Reported measurements

composition	heat capacity (measured) [J/(mol K)]
KBr	52
Rh (face-centered cubic, 298 K)	24.7